Measured properties

- Cu2TlTe2 (298 K): standard entropy (measured) 237 J/(mol K)
- Na3AlF6 (cryolite, monoclinic, 298 K): standard entropy (measured) 238 J/(mol K)
- Mn (α, 298 K): standard entropy (measured) 31.76 J/(mol K)
- Nb (298 K): standard entropy (measured) 36.54 J/(mol K)
- K2CrO4 (orthorhombic, 298 K): standard entropy (measured) 200.2 J/(mol K)
- V (bcc, 298.15 K): standard entropy (measured) 29.64 J/(mol K)
- V3Si (298 K): standard entropy (measured) 101.46 J/(mol K)
- BN (298 K): standard entropy (measured) 15 J/(mol K)
- TaC (cubic, 298 K): standard entropy (measured) 42.3 J/(mol K)
- Ca4Al2(CO3)(OH)12(H2O)5 (298 K): standard entropy (measured) 657 J/(mol K)
- BaCrO4 (298 K): standard entropy (measured) 151.9 J/(mol K)
- Sn (298 K): standard entropy (measured) 51.6 J/(mol K)
- Gd2O3 (monoclinic, 298 K): standard entropy (measured) 150.6 J/(mol K)
- LiBO2: standard entropy (measured) 51.67 J/(mol K)
- Sn (298.15 K): standard entropy (measured) 51.19 J/(mol K)
- SrWO4 (I41/a, tetragonal, 298 K): standard entropy (measured) 138 J/(mol K)